compound	band gap (measured) [eV]
Ga0.5In0.5P (zincblende, disordered cations, lattice matched to GaAs, composition approximate)	1.91
CuInSe2 (direct, approximate value)	1.1
AgBr (Fm-3m, NaCl type)	2.9
CaTaO2N	2.4
KH2PO4 (298 K)	6.95
HgS (red HgS)	2.1
Sc2S3	2.8
C (Fd-3m, diamond, indirect, type IIb, optical transmission, 295 K)	5.47